Experimental results

PBr5 by measurement -> unit cell a = 5.66 Å, b = 17.03 Å, c = 8.25 Å